{"formula": "La1.85Ba0.15CuO4 (ceramic, tetragonal, relative to Fe metal; dilute 57Fe probe on Cu site, for Fe, 298 K)", "source": "measured", "isomer shift [mm/s]": 0.3}
{"formula": "Fe2(SO4)3(H2O)7 (kornelite, relative to metallic Fe, octahedral Fe3+ site, for Fe, 298 K)", "source": "measured", "isomer shift [mm/s]": 0.47}
{"formula": "Fe0.918C0.082 (martensite, against alpha-Fe; Fe with first-neighbour C, virgin martensite, for Fe, 80 K)", "source": "measured", "isomer shift [mm/s]": -0.046}
{"formula": "RbI (relative to ZnTe, 129I centre shift, for I)", "source": "measured", "isomer shift [mm/s]": -0.43}
{"formula": "FeTiO3 (ilmenite, centre shift vs Fe, octahedral Fe2+, for Fe, 298 K)", "source": "measured", "isomer shift [mm/s]": 1.07}
{"formula": "Ba6Fe8S15 (relative to Fe metal, for Fe, 195 K)", "source": "measured", "isomer shift [mm/s]": 0.54}
{"formula": "FeCl2 (relative to Fe metal, for Fe, 78 K)", "source": "measured", "isomer shift [mm/s]": 1.097}
{"formula": "FeSbO4 (powder, against sodium nitroprusside, for Fe, 298 K)", "source": "measured", "isomer shift [mm/s]": 0.62}
{"formula": "Sb2O5 (centre shift relative to SnO2 or CaSnO3 source, source and absorber both at 80 K, for Sb, 80 K)", "source": "measured", "isomer shift [mm/s]": 1.2}
{"formula": "NpRu2 (237Np, against NpAl2, for Np, 4.2 K)", "source": "measured", "isomer shift [mm/s]": -17}
{"formula": "Sb2S3 (relative to SnO2 (or CaSnO3) source, source also at 80 K, for Sb, 80 K)", "source": "measured", "isomer shift [mm/s]": -14.4}
{"formula": "FeOOH (Pnma, α, relative to metallic iron, for Fe)", "source": "measured", "isomer shift [mm/s]": 0.35}